| formula | Knoop hardness [kgf/mm²], measured |
|---|---|
| MgAl2O4 ((111) face) | 1500 |
| KCl (200 g load) | 7 |
| ZrC (face-centred cubic, 673 K) | 1000 |
| SiC (0.5 kgf load) | 2320 |
| ZrN (Fm-3m, NaCl type, 100 g load) | 1510 |
| SiC (approximate) | 2750 |
| MnS (Fm-3m, (001) face, rocksalt, along [110]) | 142 |
| SiO2 (amorphous, fused quartz, 100 g load) | 600 |
| VC ((001) face, along [1-10], 298 K) | 2600 |
| Ge | 850 |
| TiB2 (ceramic, 300 g load) | 2700 |
| ZrC (face-centred cubic, 293 K) | 2100 |
| InAs (F-43m, sphalerite) | 384 |
| ZnS (multispectral grade) | 160 |
| SiC (load 0.1 kgf) | 2580 |
| CaCO3 (calcite, typical value) | 130 |
| WC (100 g load) | 1880 |
| B4C (298 K) | 2760 |
| UN (293 K) | 500 |
| BeO | 1250 |
| Al2O3 (R-3c, ceramic, α, 1000 g load, 99.9% alumina) | 1551 |
| Cr3C2 (orthorhombic) | 2300 |
| WC (HK 50) | 2350 |
| Si (Fd-3m) | 1150 |
| SiB6 (100 g load) | 2350 |
| SiO2 (amorphous, fused silica, 298 K) | 550 |
| NaCl (Fm-3m, (100) face, NaCl structure, along [100]) | 17.1 |
| HfB2 (polycrystal, 160 g load, 297 K) | 2400 |
| B (polycrystal, 100 g load) | 2460 |
| InSb (300 K) | 223 |
| ZnS (F-43m, zincblende, Cr2+-doped laser material, 300 K) | 160 |
| VB2 | 2150 |